By experiment, one obtains for K2CrO4 a melting point of 1245 K.
By experiment, one obtains for MgK(PO3)3 (congruent) a melting point of 1176 K.